Reported measurements

Lu3Fe5O12 (garnet, octahedral B site, for Fe) by measurement -> hyperfine field 55 T
Fe4SiO5(OH)4 (cronstedtite, octahedral Fe3+ site, for Fe, 4 K) by measurement -> hyperfine field 47 T
Fe3O3.995 (powder, magnetite, tetrahedral Fe3+ site, slightly oxygen-deficient, for Fe, 673 K) by measurement -> hyperfine field 35 T
Sr0.7Nd0.3Fe11.7Co0.3O19 (P63/mmc, powder, magnetoplumbite, 4f1 site, for Fe, 298 K) by measurement -> hyperfine field 49 T
Fe2.625Cr0.375Al0.5Si0.5 (Fe with 4 Fe nearest neighbours (A,C site), for Fe, 298 K) by measurement -> hyperfine field 20 T
La0.5Ca0.5FeO2.75 (octahedral site, first of two components, for Fe, 295 K) by measurement -> hyperfine field 54 T
Rb2FeF5 (extrapolated to 0 K, for Fe, 0 K) by measurement -> hyperfine field 43 T
FePt (polycrystal, A1 (disordered fcc), phase in multiphase ribbon annealed at 600 C, for Fe, 298 K) by measurement -> hyperfine field 28 T
Sm3Fe5O12 (garnet, tetrahedral d site, for Fe, 295 K) by measurement -> hyperfine field 41 T
Gd3Fe62B14 (subspectrum Fe4, site not assigned, multiphase sample, for Fe, 300 K) by measurement -> hyperfine field 16 T
FeF2 (for Fe, 4.2 K) by measurement -> hyperfine field 33 T
Fe3P (powder, tetragonal, FeIII site, second component, ball-milled multiphase powder, for Fe) by measurement -> hyperfine field 26 T
RbFeF3 (powder, site I, stress-free, for Fe, 81 K) by measurement -> hyperfine field 18 T
Fe2O3 (R-3c, hematite, hematite in coal fly ash, possibly impure, for Fe, 298 K) by measurement -> hyperfine field 50 T
Fe2.75Cr0.25Al0.5Si0.5 (Fe with 3 Fe nearest neighbours, for Fe, 298 K) by measurement -> hyperfine field 15 T
FePS3 (C2/m, monoclinic, for Fe, 5 K) by measurement -> hyperfine field 9.7 T
Fe3O4 (magnetite, sextet with isomer shift 0.66 mm/s, for Fe, 300 K) by measurement -> hyperfine field 46 T
Fe3O4 (one of two Fe sites, higher isomer shift, for Fe, 300 K) by measurement -> hyperfine field 46 T
Fe (for Fe) by measurement -> hyperfine field 33 T
BaFeO3 (saturation value (T = 0 K), for Fe) by measurement -> hyperfine field 24 T
Mn0.5Mg0.5Fe2O4 (polycrystal, larger-field, stronger of two overlapping sextets; approximate composition, for Fe, 293 K) by measurement -> hyperfine field 48 T
Fe0.987Cr0.013 (bcc, average field, annealed at 1173 K, for Fe) by measurement -> hyperfine field 33 T
Fe (dilute 161Dy impurity implanted in iron, site of about 55% of Dy nuclei, for Dy, 298 K) by measurement -> hyperfine field 450 T
Ho (P63/mmc, hcp, at dilute Er impurity (about 10 ppm) in Ho, for Er, 4.2 K) by measurement -> hyperfine field 750 T
Fe0.53Ni0.47 (fcc, average field, ambient pressure, 57Fe-enriched, for Fe, 298 K) by measurement -> hyperfine field 31 T
Fe3O4 (Cc, monoclinic Cc, octahedral Fe2+-like sites, average of 5, below Verwey transition, for Fe) by measurement -> hyperfine field 50 T